Measured properties

MgK2(SO4)2(H2O)6 (at 589 nm, greatest principal value, 298 K) by measurement -> refractive index 1.4755
Al2O3 (ceramic, at 1e+06 nm) by measurement -> refractive index 3.031
KMg2B11O19(H2O)9 (at 589 nm, kaliborite, least principal value) by measurement -> refractive index 1.5081
Al2O3 (film, at 1000 nm) by measurement -> refractive index 1.6
VSi2 (P6222, at 590.4 nm, C40, along c) by measurement -> refractive index 3.561
MgO (polycrystal, at 5000 nm) by measurement -> refractive index 1.63
MgF2 (film, at 550 nm, evaporated film, substrate at 300 °C, packing density 0.98) by measurement -> refractive index 1.39
SiO2 (amorphous, film, steam-grown thermal oxide) by measurement -> refractive index 1.466
KFe2(PO4)2(OH)(H2O)2 (P21/c, at 589 nm, leucophosphite, greatest principal value) by measurement -> refractive index 1.739
Al2O3 (R-3c, at 10000 nm, sapphire, in the basal plane) by measurement -> refractive index 0.92
Na2HPO4(H2O)12 (at 589 nm, greatest principal value, 298 K) by measurement -> refractive index 1.437
CeO2 (film, at centre of visible spectrum) by measurement -> refractive index 2.35